Consider Li2O, which has a bandgap of 8.0 eV. LiGaS2 and LiCl have bandgaps of 4.15 and 9.4 eV, respectively. The valence and conduction bands of Li4CdGe2S7 are separated by 3.6 eV. Li2HgSnSe4 is a semiconductor whose bandgap is 1.93 eV. Another example is Li3AlN2, with a bandgap of around 4.4 eV.